## Fe0.9Zn0.1V2O4 (polycrystal, spinel)
Experimental results
magnetic order: ferrimagnetic

## Bi0.57Sr0.4Nd0.03FeO3 (G-type, slightly canted, weak ferromagnetic moment; nanocrystalline)
Experimental results
magnetic order: antiferromagnetic

## Fe3Se4 (C2/m, Cr3S4 type)
Experimental results
magnetic order: ferrimagnetic

## Cu3Mn2Al (Fd-3m, cubic)
Experimental results
magnetic order: antiferromagnetic

## ErIr4B4 (P42/nmc, CeCo4B4 type)
Experimental results
magnetic order: antiferromagnetic

## MnO (rock-salt, type II fcc order, rhombohedrally distorted below Neel temperature)
Experimental results
magnetic order: antiferromagnetic

## MnNb3S6 (P6322)
Experimental results
magnetic order: ferromagnetic

## NdFe4P12
Experimental results
magnetic order: ferromagnetic